Measured properties

composition	density (experimental) [g/cm³]
FeS (P-62c, troilite, X-ray density)	4.839
Pt (approximate value)	21.5